- TlYbTe2 (monoclinic): density (measured) 7.78 g/cm³